Experimental results

PtSi (orthorhombic) | lab-measured | melting point 1229 °C
U | lab-measured | melting point 1133 °C
U0.61Pu0.174Mo0.216 (γ-U, bcc, U-20Pu-10Mo by weight, γ above 525 C) | lab-measured | melting point 920 °C
Na5Lu9F32 (congruent) | lab-measured | melting point 940 °C